Experimental results

By experiment, one obtains for BaIrO3 a Curie temperature of 175 K.
Measurements on MnSi (P213, B20, bulk, helimagnetic ordering) yield a Curie temperature of 29.5 K.
Measurements on Ni50Mn33.8In16.2 (Fm-3m, L2_1, approximate, at 500 Oe) yield a Curie temperature of 320 K.
Measurements on Co2HfGa yield a Curie temperature of 186 K.